By experiment, one obtains for InSb a band gap of 0.25 eV. By experiment, one obtains for Sm2O3 (cubic) a band gap of 5.0 eV. Measurements on TiO2 (amorphous, film, anodic oxide on Ti) yield a band gap of 3.4 eV. By experiment, one obtains for Rb3Ga3Ge7S20 (monoclinic) a band gap of 3.19 eV. By experiment, one obtains for CdTe (F-43m, zinc blende) a band gap of 1.61 eV. By experiment, one obtains for CdTe a band gap of 1.61 eV. Measurements on SnS2 (berndtite) yield a band gap of 2.1 eV. Measurements on TiO2 (P42/mnm, rutile, 298 K) yield a band gap of 3.05 eV. By experiment, one obtains for GeO2 (P42/mnm, rutile) a band gap of 4.68 eV. By experiment, one obtains for InN (P63mc, wurtzite, low-temperature data where available) a band gap of 0.69 eV. By experiment, one obtains for Zn3As2 (298 K) a band gap of 0.93 eV. By experiment, one obtains for In0.05Ga0.95As0.46P0.54 (indirect, from Te donor-bound exciton line plus 30 meV, photoluminescence, 2 K) a band gap of 2.12 eV.